Measured properties

formula & method & density [g/cm³] \\
\hline
Ca3Al2(SiO4)3 (Ia-3d, garnet, specific gravity calculated from unit cell) & experiment & 3.594 \\